Reported measurements

Experiments find that S (sublimed sulfur, at 0.1-1 kHz, 298 K) has a static permittivity of 3.69.

Experiment gives SrSnO3 (ceramic) a static permittivity of 12.